When CrO2 (film, low temperature) is measured, the saturation magnetisation is 0.83 T.
Researchers measured Fe0.45Ni0.10Pt0.45 (P4/mmm, film, L1_0, 298 K) and found that its saturation magnetisation is 1.4 T.